In the laboratory, Tl3Rh(NO2)6 shows a unit cell of a = 10.93 Å. According to lab measurements, TaSe3 (monoclinic, high-pressure form, phase listed as >2 GPa; first setting, unique axis c along chains) has a unit cell of a = 10.02 Å, b = 15.65 Å, c = 3.48 Å. In the laboratory, PuCo2 (Fd-3m, MgCu2 type) shows a unit cell of a = 7.095 Å. According to lab measurements, BaTiO3 (single lattice constant quoted, treated as cubic, 298 K) has a unit cell of a = 4.004 Å. According to lab measurements, KNbO3 (orthorhombic) has a unit cell of b = 3.979 Å. According to lab measurements, CaUF6 (P-3c1, LaF3 type) has a unit cell of a = 6.928 Å. According to lab measurements, SrTiO3 (blue crystal, Ti3+ rich) has a unit cell of a = 3.9 Å. In the laboratory, Hf (HCP) shows a unit cell of a = 3.188 Å, c = 5.042 Å. According to lab measurements, Pd3Sn (Pm-3m, ordered Cu3Au type) has a unit cell of a = 3.978 Å. According to lab measurements, Cu2Pb2(SeO4)(SeO3)(OH)4 (schmiederite) has a unit cell of b = 5.71 Å. According to lab measurements, YbCl3 (AlCl3 type, 298 K) has a unit cell of a = 6.73 Å, b = 11.65 Å, c = 6.38 Å. According to lab measurements, Pb4FeSb6S14 (jamesonite, monoclinic, short axis is a) has a unit cell of a = 4.024 Å, b = 19.074 Å, c = 15.737 Å. In the laboratory, La0.95Ca0.05MnO3 (orthorhombic perovskite, Pnma setting, 293 K) shows a unit cell of a = 5.666 Å, b = 7.712 Å, c = 5.535 Å. According to lab measurements, Zr0.75Y0.25O1.875 (Fm-3m, cubic fluorite, 298 K) has a unit cell of a = 5.165 Å. According to lab measurements, Ca2IrH5 (Fm-3m, powder, fluorite-type metal lattice) has a unit cell of a = 7.29 Å. According to lab measurements, Nd2O3 (hexagonal A-type) has a unit cell of a = 3.829 Å, c = 6.002 Å.